Experimental results

formula	Schottky defect formation energy (measured) [kJ/mol]
PbCl2	150
NaCl (approximate value, per cation-anion vacancy pair)	220